Laboratory data

## Li1.5Ni0.25Mn0.75O2.5 (R-3m, powder, α-NaFeO2 type, indexed on hexagonal α-NaFeO2 cell, weak superlattice peaks ignored)
Measured results
unit cell: a = 2.857 Å, c = 14.218 Å

## MnO (powder, antiferromagnetic pseudo-cubic supercell, twice the chemical cell, 80 K)
Measured results
unit cell: a = 8.85 Å

## Zn1.2Cd0.8SnO4 (Fd-3m, spinel)
Measured results
unit cell: a = 8.88 Å

## Li2Nb24O61 (monoclinic)
Measured results
unit cell: a = 44.79 Å, b = 3.807 Å, c = 28.38 Å

## TiC0.76 (Fm-3m, B1 (rock-salt type), disordered vacancies)
Measured results
unit cell: a = 4.33 Å

## As (α, rhombohedral)
Measured results
unit cell: a = 3.76 Å, c = 10.548 Å

## YBa2Cu3O6.9 (Y-1212 (123))
Measured results
unit cell: a = 3.819 Å, b = 3.883 Å, c = 11.669 Å

## Gd2Fe7 (orthorhombic)
Measured results
unit cell: a = 5.71 Å, b = 6.78 Å, c = 7.15 Å